Experimental results

formula	density (experimental) [g/cm³]
Ni2AlTi (Fm-3m, DO3)	6.38
UAsTe (I4/mmm, UGeTe type)	9.836
Cs2S5	3.19
NaCa2Mn2(AsO4)3 (manganberzeliite)	4.21
W3Si	16.2
NH3OHBr (monoclinic, 295 K)	2.35
HgS (cinnabar, specific gravity of mineral)	8.1
Zn2(AsO4)(OH) (adamite, average specific gravity of natural samples)	4.4
MgAl(SO4)2F(H2O)14 (svyazhinite, calculated from X-ray cell)	1.69
Fe (α (bcc))	7.86
K4CdCl6 (293 K)	2.655
Na1.44K0.52Ti4(OH)2.04O1.96(SiO4)3(H2O)6 (R3m, ivanyukite-Na-T, X-ray density)	2.384
U2Al10Cu7 (R-3m, Th2Zn17 type)	6.99
Yb (α, 293 K)	6.965
(NH4)2Mg(SO4)2(H2O)6 (monoclinic)	1.723
InVSe2O8 (Pm, calculated from cell)	4.498
MoP	7.5
MnTiO3	4.579
Cd2P2O7 (P-1)	4.965
Li2Al2Si2O8	2.36
Yb5Ga2Sb6 (theoretical density from unit cell)	7.68
NH4HSO4 (298 K)	1.8
Co (P63/mmc, hcp)	8.83
Li	0.5471